Laboratory data

Researchers measured TlBa2Ca2Cu3O9 (1223) and found that its superconducting temperature is 116 K. When Nb3Sn (Pm-3n, film, A15, ordered film, 0.32 um, residual resistivity 20 uohm cm) is measured, the superconducting temperature is 18 K. Researchers measured Hg0.8Tl0.2Ba2Ca2Cu3O8.33 and found that its superconducting temperature is 138 K. When Zn is measured, the superconducting temperature is 0.86 K.